Values from experiment

compound, source, unit cell
Tl2Ge2S5 (monoclinic), experimental, c = 8.812 Å
"ZnSiN2 (β-NaFeO2 type, Pbn21 setting, a = 2a_w)", experimental, c = 5.05 Å
"NaCrSe2 (R-3m, α-NaFeO2 type, hexagonal axes)", experimental, a = 3.729 Å
"OsAl (Pm-3m, B2)", experimental, a = 2.999 Å
Mg4Y6(SiO4)6O (P63/m), experimental, "a = 9.3 Å, c = 6.63 Å"
"Be13Th (Fm-3c, D2_3)", experimental, a = 10.42 Å
"Lu2Cl3 (Gd2Cl3 type, possibly impurity stabilised)", experimental, "a = 15.176 Å, b = 3.871 Å, c = 10.116 Å"
SrDy2S4 (CaFe2O4 type), experimental, "a = 11.91 Å, b = 14.29 Å, c = 3.99 Å"
"GaN (film, cubic, (111) film on (111) GaAs)", experimental, a = 4.52 Å
Cu2FeSiSe4 (tetragonal), experimental, "a = 5.549 Å, c = 10.951 Å"
"Ni1.52Co0.05Fe0.09Mg0.34SiO4 (olivine, natural specimen)", experimental, "a = 4.731 Å, b = 10.18 Å, c = 5.941 Å"
"NdRh1.2Sn4.1 (Pm-3n, Pr3Rh4Sn13 type)", experimental, a = 9.676 Å
"Ni0.589P0.096Sn0.315 (P63/mmc, Ni3Sn2 HT, InNi2 type, annealed at 850 C, composition by EPMA)", experimental, "a = 3.97 Å, c = 5.182 Å"
MoTe2 (2H), experimental, a = 3.517 Å
"NaSi7O13(OH)3(H2O)4 (magadiite, synthetic)", experimental, "a = 7.3 Å, b = 7.28 Å, c = 15.71 Å"
"BaRuO3 (film, 4H, 4600 A epitaxial film on (111) SrTiO3, 298 K)", experimental, "a = 5.728 Å, c = 9.5 Å"
NiAl0.25Fe1.75O4 (spinel), experimental, a = 8.31 Å
GaSe (2H), experimental, "a = 3.74 Å, c = 15.92 Å"
"K3UF8 (Fm-3m, fcc)", experimental, a = 9.2 Å
"ErFe7.8Mn4.2 (I4/mmm, polycrystal, ThMn12 type, nominal composition, 298 K)", experimental, "a = 8.468 Å, c = 4.756 Å"
"LiTaO3 (R3c, 298 K)", experimental, a = 5.143 Å
K2Hg3Ge2Se8 (orthorhombic), experimental, "a = 19.851 Å, b = 10.004 Å, c = 8.61 Å"
Li2Ga3NO4 (hexagonal), experimental, "a = 3.167 Å, c = 5.085 Å"
"ZrW2O8 (cubic, 400 K)", experimental, a = 9.147 Å